Values from experiment

In the laboratory, Cu4SiS4 (orthorhombic) shows a unit cell of a = 12.42 Å, b = 15.21 Å, c = 13.2 Å. In the laboratory, PbMo6S6O2 shows a unit cell of a = 9.14 Å, c = 11.5 Å. In the laboratory, Mn0.25Ti0.66O (Fd-3m, spinel type) shows a unit cell of a = 8.65 Å. According to lab measurements, (NH4)2AgBi(NO2)6 (J2_1 or related cubic structure) has a unit cell of a = 11.12 Å. In the laboratory, BaNi2In8O15 shows a unit cell of a = 12.281 Å, b = 11.021 Å, c = 9.91 Å. In the laboratory, PuTe shows a unit cell of a = 6.151 Å. According to lab measurements, Ti0.94V0.06 (ω, metastable, formed by high-pressure soaking; overall alloy composition) has a unit cell of a = 4.604 Å, c = 2.819 Å. In the laboratory, Cs3Sb (Cs3Sb type) shows a unit cell of a = 9.147 Å. According to lab measurements, W5Si3 (tetragonal) has a unit cell of a = 9.64 Å. In the laboratory, Hg (body-centred tetragonal, phase obtained after pressure, 77 K) shows a unit cell of a = 3.995 Å, c = 2.825 Å. In the laboratory, SrCdSnSe4 (orthorhombic) shows a unit cell of a = 21.891 Å, b = 21.895 Å, c = 13.541 Å. In the laboratory, Cr2SnS4 (hexagonal) shows a unit cell of a = 21.325 Å, c = 3.469 Å. According to lab measurements, NaTaO3 (Pm-3m, powder, cubic perovskite, 893 K) has a unit cell of a = 3.931 Å. In the laboratory, Ca10(PO4)6F0.8(OH)1.2 (powder, apatite) shows a unit cell of a = 9.419 Å, c = 6.885 Å. According to lab measurements, Ca(OH)2 (P-3m1, CdI2 type (C6)) has a unit cell of a = 3.59 Å, c = 4.93 Å. In the laboratory, PtHg2 (P4/mmm) shows a unit cell of a = 4.68 Å, c = 2.91 Å.